Fe20Si13O44(OH)11 (deerite, relative to Fe metal; site A, octahedral Fe2+, for Fe, 298 K) | experimental | isomer shift 1.13 mm/s
AuRb (relative to Au in Pt (197Au, 77 keV), for Au) | experimental | isomer shift 6.81 mm/s
K2SnF6 (relative to β-Sn, for Sn) | experimental | isomer shift -3.15 mm/s
SbSeBr (against CaSnO3 (121Sn source), for Sb, 77 K) | experimental | isomer shift -14.6 mm/s
AuYb (against Pt source, for Au, 4.2 K) | experimental | isomer shift 7.35 mm/s
FeN0.096 (austenite (fcc), vs α-Fe at RT; Fe with 1 N neighbour; random-structure fit, for Fe) | experimental | isomer shift 0.05 mm/s
SrFe12O19 (powder, M-type hexagonal ferrite, 12k site, relative to 57Fe in Rh, for Fe, 298 K) | experimental | isomer shift 0.222 mm/s
Ru(NH3)5(N2)Br2 (relative to Ru metal, for Ru, 4.2 K) | experimental | isomer shift -0.8 mm/s
Fe3O4 (against chromium source; B sites, for Fe, 300 K) | experimental | isomer shift 0.87 mm/s
Fe7S8 (monoclinic pyrrhotite, six-peak spectrum 4, relative to metallic iron, for Fe, 77 K) | experimental | isomer shift 0.77 mm/s
FeAs2 (löllingite, centre shift vs Fe, octahedral Fe2+, for Fe, 298 K) | experimental | isomer shift 0.3 mm/s
Fe2.34Mg0.49O4 (powder, maghemite, relative to alpha-Fe, tetrahedral A site, for Fe, 20 K) | experimental | isomer shift 0.4 mm/s